Values from experiment

By experiment, one obtains for NH4NO3 (at 589 nm, solid, least principal value, 298 K) a refractive index of 1.4.